formula	refractive index (measured)
Y3Al5O12 (Ia-3d, at 590 nm, garnet, Nd-doped, about 1 at.%)	1.81
CaAl12O19 (β-Al2O3 type, greatest principal value)	1.757
FeAsO4(H2O)2 (at 589 nm, scorodite, middle principal value)	1.795
Co3(AsO4)2(H2O)8 (at 589 nm, erythrite, greatest principal value)	1.7
Fe3(PO4)2(H2O)8 (at 589 nm, vivianite, middle principal value, 298 K)	1.603
PbFe3PO4SO4(OH)6 (R3m, at 589 nm, corkite, in the basal plane)	1.93
Pt(NH3)2(NO2)2 (isomer with NH3 trans to NO2, greatest principal value)	1.791
S (at 589 nm, native sulfur, biaxial, least principal value)	1.95
Y2O3 (electronic long-wavelength limit, extrapolated from dispersion)	1.892
SiO2 (amorphous, at 190 nm, fused silica)	1.566
Ca2SiO4 (at 589 nm, α, along c)	1.712
K6Gd4(SO4)9(H2O)8 (C2/c, at 488 nm, monoclinic, middle principal value, 298 K)	1.564
Ba(UO2)2(PO4)2(H2O)6 (at 589 nm, uranocircite, in the basal plane)	1.613
ZnCO3 (at 589 nm, smithsonite, greatest principal value)	1.848
Al2SiO4F2 (at 589 nm, topaz, blue natural gem, greatest principal value)	1.62
KFe(SO4)2(H2O)4 (at 589 nm, goldichite, greatest principal value)	1.629